Measured properties

compound	Néel temperature (lab-measured) [K]
TbFe2Ge2	7.5
NaMnBi (P4/nmm, PbFCl type)	375